composition & method & band gap [eV] \\
\hline
KI & experiment & 6.17 \\
PbO (P4/nmm, tetragonal, indirect) & experiment & 1.9 \\